## GeI2 (hexagonal)
Measured results
melting point: 428 °C

## Na2Mo4O13 (incongruent)
Measured results
melting point: 515 °C

## OsSi (incongruent (peritectic))
Measured results
melting point: 1730 °C

## SrAl4O7
Measured results
melting point: 1771 °C

## TiO2 (P42/mnm, rutile)
Measured results
melting point: 1830 °C

## Y2S3 (monoclinic)
Measured results
melting point: 1925 °C

## RbBeF3
Measured results
melting point: 465 °C

## Pb5Sb4S11 (incongruent)
Measured results
melting point: 638 °C

## CuCl2 (anhydrous)
Measured results
melting point: 620 °C

## FeTiO3 (ilmenite, natural mineral, slightly impure)
Measured results
melting point: 1400 °C

## SbF3 (approximate value)
Measured results
melting point: 292 °C

## Cr2O3
Measured results
melting point: 2320 °C